Values from experiment

compound & method & work function [eV] \\
\hline
Ba (approximate) & experiment & 2.5 \\